{"formula": "Cu (high-angle tilt boundary, 1338 K)", "source": "measured", "grain-boundary energy [J/m²]": 0.6}
{"formula": "Ag (general grain boundary, 1223 K)", "source": "measured", "grain-boundary energy [J/m²]": 0.375}
{"formula": "Au (polycrystal, average high-angle boundaries, 1273 K)", "source": "measured", "grain-boundary energy [J/m²]": 0.387}
{"formula": "Ag (high-angle grain boundary)", "source": "measured", "grain-boundary energy [J/m²]": 0.375}